Reported measurements

In the laboratory, Si3N4 (amorphous, film, LPCVD silicon nitride, approximate value) shows a band gap of 5.0 eV. In the laboratory, Si (approximate value, 0 K) shows a band gap of 1.2 eV. According to lab measurements, KTaO3 (Pm-3m, perovskite, cubic, first of two analyses, Faraday effect, 77 K) has a band gap of 3.8 eV. According to lab measurements, AgGaGeS4 has a band gap of 3.0 eV. In the laboratory, InAs (300 K) shows a band gap of 0.4 eV. In the laboratory, SrY2S4 (orthorhombic) shows a band gap of 3.1 eV. According to lab measurements, ZnTiO3 has a band gap of 3.1 eV. According to lab measurements, K2FeGe3Se8 (monoclinic) has a band gap of 1.9 eV. In the laboratory, ZnO (2 K) shows a band gap of 3.4 eV. In the laboratory, Al2O3 (approximate value, alumina wafer) shows a band gap of 9.0 eV. In the laboratory, GaAs (F-43m, zincblende, minimum gap) shows a band gap of 1.4 eV. In the laboratory, GaN (F-43m, 3C, direct) shows a band gap of 3.3 eV.